{"formula": "Cd4Rb4Al12Si12O48 (Pm-3m, zeolite A)", "source": "experimental", "unit cell": "a = 12.204 Å"}
{"formula": "AgPbSbS3 (freieslebenite, monoclinic)", "source": "experimental", "unit cell": "c = 5.94 Å"}
{"formula": "Mn (Fm-3m, fcc, high-temperature phase, above 1079 C)", "source": "experimental", "unit cell": "a = 3.86 Å"}
{"formula": "AlAsO4 (trigonal, 1023 K)", "source": "experimental", "unit cell": "a = 5.11 Å, c = 11.3 Å"}
{"formula": "Al(B2P2O7(OH)5)(H2O) (monoclinic)", "source": "experimental", "unit cell": "a = 18.994 Å, b = 6.704 Å, c = 6.91 Å"}
{"formula": "Fe2O3 (powder, γ, equiaxed fine particles, undoped)", "source": "experimental", "unit cell": "a = 8.348 Å"}
{"formula": "HoLiF4 (I41/a, scheelite)", "source": "experimental", "unit cell": "a = 5.164 Å, c = 10.78 Å"}
{"formula": "As (ε-As (α-Ga type), stable above 721 K)", "source": "experimental", "unit cell": "a = 3.62 Å, b = 10.85 Å, c = 4.48 Å"}
{"formula": "NpS3 (ZrSe3 type, true c possibly doubled)", "source": "experimental", "unit cell": "c = 9.05 Å"}
{"formula": "TlSr2Ca2Cu3O9 (P4/mmm, tetragonal)", "source": "experimental", "unit cell": "a = 3.809 Å, c = 15.273 Å"}
{"formula": "Fe3P (I-4, Fe3P type)", "source": "experimental", "unit cell": "a = 9.09 Å, c = 4.446 Å"}
{"formula": "Fe (Im-3m, bcc, extrapolated to 0 K, 0 K)", "source": "experimental", "unit cell": "a = 2.87 Å"}
{"formula": "Yb5S7 (monoclinic)", "source": "experimental", "unit cell": "a = 12.6 Å, b = 3.79 Å, c = 11.29 Å"}
{"formula": "H3NBH3 (tetragonal (high-temperature))", "source": "experimental", "unit cell": "a = 5.234 Å"}
{"formula": "CoF2 (P42/mnm, rutile)", "source": "experimental", "unit cell": "a = 4.695 Å, c = 3.177 Å"}
{"formula": "MgB2", "source": "experimental", "unit cell": "a = 3.083 Å, c = 3.521 Å"}